Measured properties

formula & method & bulk modulus [GPa] \\
\hline
Co2SiO4 (olivine) & experiment & 150 \\